[experimental] Co (film, fcc, 9 Å film between Cu and Ni, 298 K): saturation moment per atom = 1.7 μB
[experimental] Ni2MnSn (Heusler, 10 K): saturation moment per atom = 1.01 μB
[experimental] Cu0.284Cr0.656Fe2.060O4 (Fd-3m, spinel, 10 K): saturation moment per atom = 0.4411 μB
[experimental] CoFe2O4 (Fd-3m, inverse spinel, spontaneous magnetisation at 0 K, 0 K): saturation moment per atom = 0.529 μB